Values from experiment

According to lab measurements, Mg (99.8% Mg) has a melting point of 923 K.

In the laboratory, Ru (99.98% purity) shows a melting point of 2607 K.

In the laboratory, ZrAl2 shows a melting point of 1920 K.

In the laboratory, Cs2O (R-3m, anti-CdCl2 structure) shows a melting point of 763 K.

According to lab measurements, Ta2O5 has a melting point of 2123 K.

According to lab measurements, Sc2O3 (Ia-3, bixbyite) has a melting point of 2678 K.

According to lab measurements, KCl (cubic) has a melting point of 1043 K.

In the laboratory, HgCl2 shows a melting point of 550 K.